Reported measurements

Measurements on IrAs2 (P21/c, arsenopyrite type, shorter, bonding metal-metal distance, for Ir-Ir, 298 K) yield a bond length of 2.9 Å. By experiment, one obtains for CsCdCl3 (for Cd-Cl) a bond length of 2.6 Å.